Reported measurements

In the laboratory, Cu (chemical diffusion at 0 at.% Al, for Al, 985 to 1270 K) shows a diffusion prefactor D0 of 0.13 cm²/s.

In the laboratory, Ag (Fm-3m, fcc, for Au) shows a diffusion prefactor D0 of 0.26 cm²/s.